Experimental results

By experiment, one obtains for MnWO4 (huebnerite, wolframite type) a unit cell of a = 4.83 Å, b = 5.76 Å, c = 5 Å.